composition & method & Poisson's ratio \\
\hline
Co & experiment & 0.33 \\
CsBr (polycrystal, Hill average computed from single-crystal elastic constants, 260 K) & experiment & 0.262 \\
AlN (ceramic) & experiment & 0.237 \\
ZnO (P63mc, wurtzite, Hill average from single-crystal constants, 293 K) & experiment & 0.357 \\
Al (Fm-3m, fcc) & experiment & 0.3 \\
Si3N4 (amorphous, film) & experiment & 0.3 \\
C (diamond, average over directions) & experiment & 0.0691 \\
Mn2SiO4 (olivine, Hill average of single-crystal constants, 298 K) & experiment & 0.314 \\
Cu & experiment & 0.31 \\
Fe (polycrystal, Voigt-Reuss-Hill average of single-crystal data, 300 K) & experiment & 0.288 \\
CsCdF3 (Pm-3m, cubic perovskite, Hill average of single-crystal elastic constants, 298 K) & experiment & 0.307 \\
CoO (polycrystal, cubic, isotropic average from single-crystal data, 293 K) & experiment & 0.332 \\
Al2O3 (ceramic, representative value for sintered bodies) & experiment & 0.23 \\
Be (P63/mmc, polycrystal, hcp, vacuum hot-pressed powder, isotropic, 298 K) & experiment & 0.024 \\
Si (in {100} plane, along [110]) & experiment & 0.064 \\
Dy (α, 298 K) & experiment & 0.247 \\
Mg2Al4Si5O18 (ceramic, cordierite, 98.4% dense, 298 K) & experiment & 0.305 \\
AgI (β) & experiment & 0.4 \\
Ti & experiment & 0.361 \\
MgO (Fm-3m, rock salt, single crystal) & experiment & 0.18 \\
Y3Al5O12 & experiment & 0.24 \\
ZnTe & experiment & 0.3 \\
ZrC0.94 (isotropic average from single-crystal stiffnesses; given for ZrC0.94 to ZrC0.89, 298 K) & experiment & 0.187 \\
Ba8Ni3.3Si42.7 (clathrate, 298 K) & experiment & 0.22 \\